Measured properties

formula, source, transverse speed of sound [m/s]
"Na0.5K0.5NbO3 (ceramic, poled ceramic, along poling axis, constant D (piezoelectrically stiffened), 298 K)", measured, 3760
"Al (polarised in (100) plane, along [100])", measured, 3236
"Mg0.76Fe0.24O (ferropericlase, isotropic average from single-crystal constants)", measured, 4942
ZnO (in the basal plane), measured, 2945
"LaFe3CoSb12 (Im-3, filled skutterudite, 298 K)", measured, 2661
"LaB6 (along [001], 300 K)", measured, 4362
"LiNbO3 (R3c, polarised along X, along Y)", measured, 3961.5
K (at 12 MHz), measured, 1230
"BN (F-43m, zinc blende, average calculated from measured elastic moduli)", measured, 10780
Al, measured, 3140
"SnSe (along b, 300 K)", measured, 1250
Cd3As2 (polycrystal), measured, 1600